Reported measurements

GaAs (charge transition 0/+, n-type, isolated or complexed vacancy, for As vacancy) by measurement -> defect level below the conduction band 140 meV
Si (electron trap E(45), n-type, for Ti-H complex) by measurement -> defect level below the conduction band 75 meV
GaP (donor, P site, thermal, extrapolated to infinite dilution, for S) by measurement -> defect level below the conduction band 105 meV
GaAs (donor, on Ga site, for Sn) by measurement -> defect level below the conduction band 5.817 meV
GaAs (zincblende, donor, Ga site, 1s ground state, for Ge) by measurement -> defect level below the conduction band 5.88 meV
GaP (donor, Ga site, low temperature, for Sn) by measurement -> defect level below the conduction band 72 meV
Si (interstitial double donor, singly ionized Mg+ (+/2+), for Mg) by measurement -> defect level below the conduction band 256 meV
SiC (F-43m, film, β, donor, isolated nitrogen, for N) by measurement -> defect level below the conduction band 54 meV
Si (double acceptor, -/2- level, substitutional, assuming capture cross section varies as T^-2, for Cd) by measurement -> defect level below the conduction band 470 meV
Si (D- state, binding of second electron to neutral donor, for P) by measurement -> defect level below the conduction band 1.7 meV
SiC (cubic, donor, C site, Al-doped sample, for N) by measurement -> defect level below the conduction band 53 meV
SiC (6H, k1, k2 sites, thermal activation energy, tentative assignment, for carbon vacancy, 150 to 320 K) by measurement -> defect level below the conduction band 525 meV
Ge (substitutional donor, deeper of two levels, for S, 60 to 160 K) by measurement -> defect level below the conduction band 250 meV
SiC (film, 3C, donor, carbon site, for N) by measurement -> defect level below the conduction band 54 meV